Laboratory data

In the laboratory, NaFe(MoO4)2 (approximate value) shows a melting point of 670 °C.